## ZnSb (orthorhombic)
Measured results
unit cell: a = 6.218 Å, b = 7.741 Å

## Ag3.3Al (like A13)
Measured results
unit cell: a = 6.92 Å

## TiBr4 (Pa-3, D1_1 (SnI4 type))
Measured results
unit cell: a = 11.25 Å

## La4O4Se3
Measured results
unit cell: a = 13.232 Å, c = 4.101 Å

## CaBe2Ge2 (P4/nmm, CaBe2Ge2 type)
Measured results
unit cell: a = 4.02 Å, c = 9.92 Å

## BaTiS3 (P63/mmc, 2H-BaNiO3 type)
Measured results
unit cell: a = 6.743 Å, c = 5.832 Å

## Ca5H2(AsO4)4(H2O)5 (vladimirite)
Measured results
unit cell: a = 5.81 Å, b = 10.19 Å, c = 22.7 Å

## NaSmGeSe4 (triclinic)
Measured results
unit cell: a = 6.897 Å, b = 9.919 Å, c = 11.183 Å